Laboratory data

[measured] As2O5 (orthorhombic): unit cell = a = 8.45 Å, b = 8.64 Å, c = 4.63 Å